composition & method & density [g/cm³] \\
\hline
Nd2(SO4)3 (C2/c, monoclinic, X-ray density) & experiment & 4.07 \\
Bi (typical value for natural mineral) & experiment & 9.81 \\